Experiment gives NdCo12B6 (R-3m, for Co) an effective paramagnetic moment of 1.5 μB.